## H2O (ice, self-diffusion by migration of whole H2O molecules, mean value, for H, 243 to 268 K)
Experimental results
activation energy of diffusion: 0.62 eV

## Ge (for Sb)
Experimental results
activation energy of diffusion: 2.4 eV

## Al0.68Ga0.32As (film, intrinsic, As-rich (about 1 atm As), for Ga)
Experimental results
activation energy of diffusion: 3.5 eV

## CdS (for Li, 883 to 1233 K)
Experimental results
activation energy of diffusion: 0.68 eV

## Cr0.819Ni0.181 (bcc α, for Cr, 1423 to 1688 K)
Experimental results
activation energy of diffusion: 2.7 eV

## KCl (lattice diffusion, for Cl)
Experimental results
activation energy of diffusion: 2 eV

## NbC0.87 (for C, 1873 to 2373 K)
Experimental results
activation energy of diffusion: 4.3 eV

## Si (interstitial diffusion, for Fe, 1073 to 1343 K)
Experimental results
activation energy of diffusion: 0.65 eV

## Ag (substitutional impurity, for Zn)
Experimental results
activation energy of diffusion: 1.8 eV

## Ni (fcc, dilute limit, highest of three temperature ranges, for H)
Experimental results
activation energy of diffusion: 0.42 eV

## Fe (for Ni, 1054 to 1173 K)
Experimental results
activation energy of diffusion: 2.7 eV

## Fe (bcc, for N)
Experimental results
activation energy of diffusion: 0.79 eV